Measured properties

Co0.0003Ni0.9997 (polycrystal, contains 0.1-0.2 Mg, for Co, 1423 to 1663 K) by measurement -> activation energy of diffusion 271.7 kJ/mol
Al0.057Fe0.943 (polycrystal, for Fe, 1123 to 1458 K) by measurement -> activation energy of diffusion 245.8 kJ/mol
U0.902Zr0.098 (for U, 1073 to 1313 K) by measurement -> activation energy of diffusion 92.1 kJ/mol
Pb (chemical diffusion, 0-0.12 at.% Ag, for Ag, 493 to 558 K) by measurement -> activation energy of diffusion 63.6 kJ/mol